Measured properties

Researchers measured Si (donor, for Pd) and found that its defect level above the valence band is 0.32 eV.

When C (diamond, acceptor, from hole concentration activation energy, for B) is measured, the defect level above the valence band is 0.368 eV.

When CdSnP2 (I-42d, chalcopyrite, acceptor, p-type, for Cu, 300 K) is measured, the defect level above the valence band is 0.07 eV.

When Si (double donor, interstitial, for Mn) is measured, the defect level above the valence band is 0.27 eV.

Researchers measured GaAs (acceptor, substitutional, for Ag) and found that its defect level above the valence band is 0.23 eV.

Researchers measured Si (grown-in impurity, for Cr) and found that its defect level above the valence band is 0.22 eV.

When Si (acceptor-like, p-type, Se-ion implanted and annealed, for divacancy) is measured, the defect level above the valence band is 0.2 eV.

Researchers measured Si (double donor, substitutional, for Pd) and found that its defect level above the valence band is 0.12 eV.

When Ge (acceptor, singly charged, for Mn) is measured, the defect level above the valence band is 0.16 eV.

When Si (donor, (+/0), bistable, for interstitial carbon-substitutional carbon pair) is measured, the defect level above the valence band is 0.09 eV.

When GaAs (double acceptor, first ionization level, for Cu) is measured, the defect level above the valence band is 0.15 eV.

When Ge (dopant ionization energy, extrinsic photoconductor, for Cd) is measured, the defect level above the valence band is 0.06 eV.